- Cu (for Zn): diffusion prefactor D0 (measured) 0.24 cm²/s
- SiO2 (amorphous, vitreous silica, Infrasil fused quartz, for Na, 523 to 846 K): diffusion prefactor D0 (measured) 0.398 cm²/s
- Ag0.876In0.124 (for In): diffusion prefactor D0 (measured) 0.566 cm²/s
- K (polycrystal, for K, 273 to 333 K): diffusion prefactor D0 (measured) 0.31 cm²/s
- Nb (self-diffusion, for Nb): diffusion prefactor D0 (measured) 1.1 cm²/s
- Nb (for O): diffusion prefactor D0 (measured) 0.015 cm²/s
- Co0.726Ni0.274 (polycrystal, contains 0.1-0.2 Mg, for Ni): diffusion prefactor D0 (measured) 1.6 cm²/s
- Ti (chemical diffusion, limit of 100% Ti, for Nb, 1273 to 1863 K): diffusion prefactor D0 (measured) 0.0038 cm²/s
- As2Se3 (amorphous, for Cu, 393 to 453 K): diffusion prefactor D0 (measured) 0.05 cm²/s
- Ni0.9276Ti0.0724 (polycrystal, for Ni, 1202 to 1501 K): diffusion prefactor D0 (measured) 0.91 cm²/s
- Ti (β, chemical diffusion, 0-10 at.% Mo, for Mo, 1173 to 1573 K): diffusion prefactor D0 (measured) 0.00013 cm²/s
- Zr (α, chemical diffusion, for N, 923 to 1123 K): diffusion prefactor D0 (measured) 0.15 cm²/s
- GaAs (for Au, 700 to 1250 K): diffusion prefactor D0 (measured) 0.29 cm²/s
- Ag (for Pd): diffusion prefactor D0 (measured) 9.57 cm²/s
- Ta (for O, 373 to 1673 K): diffusion prefactor D0 (measured) 0.019 cm²/s
- Sn (dilute Au, for Au, along c, 398 to 505 K): diffusion prefactor D0 (measured) 0.0058 cm²/s
- SiO2 (quartz, for O, 1283 to 1493 K): diffusion prefactor D0 (measured) 3.7e-09 cm²/s
- Si (for Bi): diffusion prefactor D0 (measured) 1.08 cm²/s
- KCl (for Kr, 520 to 770 K): diffusion prefactor D0 (measured) 1000000 cm²/s
- Nb0.25Ti0.75 (polycrystal, for U, 1173 to 1673 K): diffusion prefactor D0 (measured) 0.25 cm²/s
- Fe (Im-3m, α, for D, 573 to 1173 K): diffusion prefactor D0 (measured) 0.000555 cm²/s
- NaCl (Fm-3m, NaCl structure, for Cl, 653 to 993 K): diffusion prefactor D0 (measured) 5900 cm²/s
- Al (chemical diffusion, 0.5 at% Ag, for Ag, 773 to 868 K): diffusion prefactor D0 (measured) 0.21 cm²/s
- GaAs (for S, 700 to 1250 K): diffusion prefactor D0 (measured) 2.6e-05 cm²/s